Laboratory data

- BaSO4 (barite, approximate, natural mineral): density (measured) 4.5 g/cm³
- NaCl (halite, specific gravity): density (measured) 2.16 g/cm³
- RhF6: density (measured) 3.1 g/cm³
- Ir (fcc, 293 K): density (measured) 22.63 g/cm³
- NiSO4(H2O)6 (retgersite, 298 K): density (measured) 2.076 g/cm³
- H2O (ice IX, 110 K): density (measured) 1.16 g/cm³
- Bi2Te2S (R-3m, tetradymite, natural mineral): density (measured) 7.581 g/cm³
- Cs2S5(H2O) (P-1, triclinic): density (measured) 2.94 g/cm³
- UN (cubic): density (measured) 14.4 g/cm³
- Fe2O3 (R-3c, hematite): density (measured) 5.29 g/cm³
- Co(NH3)6I2: density (measured) 2.1 g/cm³
- C (Fd-3m, diamond, specific gravity, coarsely rounded): density (measured) 3.5 g/cm³
- BeS (F-43m, sphalerite): density (measured) 2.36 g/cm³
- Sr12.6Pb6.4Ge11Se44 (hexagonal, calculated from X-ray cell): density (measured) 5.34 g/cm³
- NaReO4 (298 K): density (measured) 5.39 g/cm³
- Na3Al16(SO4)2(PO4)10(OH)17(H2O)20 (peisleyite, calculated from X-ray cell): density (measured) 2.08 g/cm³
- AlO(OH) (Pnma, diaspore, X-ray density, 298 K): density (measured) 3.378 g/cm³
- Na2BeF4: density (measured) 2.47 g/cm³
- KB5O8(H2O)4 (santite, orthorhombic): density (measured) 1.77 g/cm³
- SiO2 (P42/mnm, stishovite, from X-ray cell): density (measured) 4.29 g/cm³
- Y (hcp, 298 K): density (measured) 4.478 g/cm³
- Fe0.109Co0.383Ni0.505Mn0.003: density (measured) 8.74 g/cm³
- CaSiF6 (290.7 K): density (measured) 2.662 g/cm³
- Mg3Si4O10(OH)2 (talc, specific gravity, rounded): density (measured) 2.7 g/cm³